Laboratory data

- Ti (commercial purity, 293 K): heat capacity (experimental) 26 J/(mol K)